Laboratory data

## AgHgSI (high-temperature orthorhombic)
Experimental results
unit cell: b = 8.48 Å

## NH4Br (rock-salt type (radical centres), high-temperature phase, above 138 C)
Experimental results
unit cell: a = 6.9 Å

## Eu2Ba4Cu7O15 (247, O15-delta)
Experimental results
unit cell: a = 3.88 Å, b = 3.89 Å, c = 50.39 Å

## LiU2(PO4)3 (monoclinic)
Experimental results
unit cell: a = 17.39 Å, b = 6.73 Å, c = 8.04 Å

## EuSm2S4 (I-43d, Th3P4 type)
Experimental results
unit cell: a = 8.56 Å

## Fe2Re3 (P4132, β-Mn type, approximately stoichiometric)
Experimental results
unit cell: a = 6.43 Å

## Cu2MnSnS4 (tetragonal)
Experimental results
unit cell: c = 10.81 Å

## Ho3Ni7B2 (P63/mmc, 298 K)
Experimental results
unit cell: a = 5.06 Å

## NaMgF3 (tetragonal perovskite, cell of 1 formula unit, 1033 to 1173 K)
Experimental results
unit cell: a = 3.94 Å, c = 3.93 Å

## WCl6 (R-3, α)
Experimental results
unit cell: a = 6.09 Å, c = 16.68 Å

## Ca2Fe2O5
Experimental results
unit cell: c = 5.58 Å

## Cu0.075Mg0.925O (powder)
Experimental results
unit cell: a = 4.21 Å

## BaTiO3 (tetragonal perovskite type)
Experimental results
unit cell: a = 3.99 Å, c = 4.03 Å

## VN (Fm-3m, rock salt)
Experimental results
unit cell: a = 4.11 Å

## La2NiO4 (I4/mmm, Ruddlesden-Popper type)
Experimental results
unit cell: a = 3.87 Å, c = 12.65 Å

## Mg14Nd2Y (β, fcc, precipitate in WE-series Mg alloy)
Experimental results
unit cell: a = 22.23 Å

## U10Co51Si33 (P63/m)
Experimental results
unit cell: a = 27.53 Å, c = 3.68 Å

## TlBa2CaCu2O7 (Tl-1212, nominal formula, Tl:Ba:Ca:Cu = 0.245:0.415:0.170:0.415)
Experimental results
unit cell: a = 3.86 Å, c = 12.75 Å

## Sm6Ge3S14 (hexagonal, Dy6Ge2.5S14 type)
Experimental results
unit cell: a = 10.03 Å, c = 5.74 Å

## GdAl12O18N (hexagonal)
Experimental results
unit cell: a = 5.56 Å, c = 21.79 Å

## C60 (cubic)
Experimental results
unit cell: a = 14.17 Å

## Ca4Al2(OH)12SO4(H2O)6 (R-3, 294 K)
Experimental results
unit cell: a = 5.76 Å, c = 26.79 Å

## Ni(NO3)2(H2O)6 (triclinic)
Experimental results
unit cell: c = 7.65 Å

## Pr2O3 (P-3m1, A-type hexagonal, along a)
Experimental results
unit cell: a = 3.85 Å